Values from experiment

MnF2 (4.2 K) | measured | magnetic order antiferromagnetic
MnGeO3 | measured | magnetic order antiferromagnetic
FeNbO4 (ceramic) | measured | magnetic order antiferromagnetic
LaMn6Al6 (R-3m, Th2Zn17 type) | measured | magnetic order antiferromagnetic
CeOs4Sb12 (Im-3, filled skutterudite, below about 1 K, zero field) | measured | magnetic order antiferromagnetic
UNi2Al3 (incommensurate) | measured | magnetic order antiferromagnetic
LuMn0.5Fe0.5O3 (P63cm, powder, hexagonal) | measured | magnetic order antiferromagnetic
Fe1.2Ti0.8O3 (ilmenite) | measured | magnetic order ferrimagnetic
CsO2 | measured | magnetic order antiferromagnetic
Ni0.65Au0.35 (amorphous, film, quench-condensed) | measured | magnetic order ferromagnetic
Dy0.9Y0.1 | measured | magnetic order ferromagnetic
CoPS3 (zigzag) | measured | magnetic order antiferromagnetic
UPt3 (coexists with superconductivity at lower temperature) | measured | magnetic order antiferromagnetic
Fe3Al (cubic) | measured | magnetic order ferromagnetic
Ba2FeWO6 | measured | magnetic order antiferromagnetic
Sr2.5Ca11.5Cu24O41 | measured | magnetic order antiferromagnetic
Ho7Rh3 (Th7Fe3 type, zero field, 2 K) | measured | magnetic order antiferromagnetic
AgCrSe2 (ferromagnetic layers stacked antiparallel) | measured | magnetic order antiferromagnetic
ErPO4 (I41/amd, zircon, spins along tetragonal a axes) | measured | magnetic order antiferromagnetic
Ni50Mn33.8In16.2 (Fm-3m, L2_1) | measured | magnetic order ferromagnetic
Pt0.9894Co0.0106 (polycrystal) | measured | magnetic order ferromagnetic
YFeO3 (Pnma, weak ferromagnetic moment) | measured | magnetic order antiferromagnetic
ZnCr2O4 (non-collinear) | measured | magnetic order antiferromagnetic
La2CuO3.97 (K2NiF4-type related, oxygen-deficient, y = 0.03) | measured | magnetic order antiferromagnetic